Some typical values of the bandgap are 2.04 eV for Tl6SI4, 1.95 eV for TlGaSnSe4, 2.8 eV for TlI, 1.21 eV for TlInSe2, 1.5 eV for Tl2S5 and 2.3 eV for TlPbI3.